| compound | bond length [Å], experimental |
|---|---|
| KNaFeSi4O10 (P-1, phenaxite, shortest of several, for Na-O) | 2.44 |
| RbBr (Pm-3m, CsCl type, grown from aqueous solution on oriented silver film, for Rb-Br) | 3.53 |
| PbMo6S8 (rhombohedral, intracluster d1, longer Mo-Mo bond in Mo6 octahedron, for Mo-Mo) | 2.732 |
| Sr1.9Eu0.1Si5N8 (Pmn21, mean, Sr/Eu1 site, six N, for Sr-N) | 2.783 |